formula, source, optical gap [eV]
"Ba0.7Sr0.3TiO3 (film, direct allowed, grain size 10.8 nm, annealed at 750 C, Tauc plot)", experimental, 3.98
"SnO (film, tetragonal, indirect Tauc fit, about 4.4 nm thick film, UV-vis absorption)", experimental, 2.4
"C60 (solid C60 (fullerite), optical absorption)", experimental, 1.74
"In2O3 (film, 3.3e+21 carriers per cm³, Sn-doped (10 wt% SnO2), degenerate, direct Tauc gap with Burstein-Moss shift, Tauc plot, 298 K)", experimental, 3.65
"Zn2In2O5 (amorphous, film, rough estimate, conducting sputtered film, 298 K)", experimental, 2.9
"Ga2O3 (β, direct absorption edge, E parallel to b, undoped, (001) crystal, polarized transmittance, along b, 298 K)", experimental, 4.7
"HfO2 (film, sputtered, UV/Vis Tauc plot)", experimental, 5.8
InSb (300 K), experimental, 0.18
"Si0.85H0.15 (amorphous, film, hydrogenated a-Si, as-deposited, before implantation, optical absorption)", experimental, 1.75
KCl (table mostly from optical gaps), experimental, 7.0
Sm2GeSe5, experimental, 2.0
"Si (amorphous, film, RF magnetron sputtered, Tauc-Lorentz-Urbach fit to transmittance, optical transmission)", experimental, 1.19
AgGaGe4Se10 (100 K), experimental, 2.4
"WO3 (amorphous, film, anodic film, extrapolated mobility gap, approximate)", experimental, 3.1
"NiO (film, as-deposited by e-beam evaporation, polycrystalline, UV-Vis Tauc plot)", experimental, 3.54
"SrTi(PO4)2 (UV absorption edge, UV-Vis absorption)", experimental, 3.6
Si (approximate transmission edge), experimental, 1.0
"AgCl (indirect exciton gap, excludes exciton binding energy, low temperature, optical absorption edge)", experimental, 3.25
Bi2S3, experimental, 1.3
"CN0.4 (amorphous, film, ion-beam deposited at 200 eV, ellipsometry, 298 K)", experimental, 0.8
"Y3Al5O12 (Ia-3d, garnet)", experimental, 6.4
"YbFe2O4 (film, approximate, linear extrapolation of absorption coefficient, ~50 nm film on YSZ (111), optical absorption edge extrapolation)", experimental, 0.1
"Zn0.99Co0.01O (film, wurtzite, direct, film on glass deposited at 450 °C, optical transmittance fit)", experimental, 3.18
CdGa2Se4 (along c), experimental, 2.63